Experimental results

Measurements on Zn (approximate value) yield a resistivity of 6 μΩ cm.
By experiment, one obtains for WSi2 (film, co-evaporated, sintered at 1000 °C) a resistivity of 27 μΩ cm.
Measurements on Cu0.951Zn0.049 (polycrystal, 95 wt% Cu, 293 K) yield a resistivity of 2.9 μΩ cm.
By experiment, one obtains for ScB2 (approximate, read from a figure, 1073 K) a resistivity of 140 μΩ cm.
By experiment, one obtains for ZrB2 (ceramic, 298 K) a resistivity of 8.1 μΩ cm.
By experiment, one obtains for Ga (conductivity, 298 K) a resistivity of 15 μΩ cm.
Measurements on Fe0.879Si0.121 (polycrystal, rapidly quenched, 6.5 wt% Si) yield a resistivity of 82 μΩ cm.
Measurements on Cu0.89Al0.11 (polycrystal, 350 K) yield a resistivity of 10 μΩ cm.
Measurements on Be (polycrystal, 100 K) yield a resistivity of 0.13 μΩ cm.
By experiment, one obtains for Ni0.65Fe0.15Co0.20 (film, thin film, magnetisation perpendicular to current) a resistivity of 25 μΩ cm.
By experiment, one obtains for Be (residual resistivity subtracted, 150 K) a resistivity of 0.44 μΩ cm.
Measurements on Mg (P63/mmc, hcp) yield a resistivity of 4.4 μΩ cm.
Measurements on Po (273 K) yield a resistivity of 45 μΩ cm.
By experiment, one obtains for Eu0.2Au0.8 (amorphous, 297 K) a resistivity of 213 μΩ cm.
By experiment, one obtains for Cu0.805Zn0.195 (Fm-3m, α (fcc)) a resistivity of 5.4 μΩ cm.
Measurements on Fe0.052Ni0.948 (5 wt% Fe, 400 K) yield a resistivity of 16 μΩ cm.